Experimental results

## HIO3 (at 1152.6 nm, α, d36)
Experimental results
second-harmonic coefficient: 4.2 pm/V

## RbH2PO4 (d36)
Experimental results
second-harmonic coefficient: 0.36 pm/V

## LiNbO3 (at 1058 nm, d31)
Experimental results
second-harmonic coefficient: -4.9 pm/V

## LiNbO3 (at 1152 nm, d22)
Experimental results
second-harmonic coefficient: 2.4 pm/V

## CdTe (at 1548 nm, d36)
Experimental results
second-harmonic coefficient: 73 pm/V

## LiB3O5 (d24)
Experimental results
second-harmonic coefficient: -0.67 pm/V

## BaMgF4 (at 1064 nm, d33)
Experimental results
second-harmonic coefficient: 0.016 pm/V

## NH4H2PO4 (at 632.8 nm, d36)
Experimental results
second-harmonic coefficient: 0.58 pm/V

## GaAs (at 1060 nm, d36)
Experimental results
second-harmonic coefficient: 137 pm/V

## LiNbO3 (at 1313 nm, d31, doped with 1% MgO)
Experimental results
second-harmonic coefficient: 3.2 pm/V

## Li2SO4(H2O) (d34)
Experimental results
second-harmonic coefficient: 0.15 pm/V

## LiNbO3 (d22, congruent composition)
Experimental results
second-harmonic coefficient: 2.3 pm/V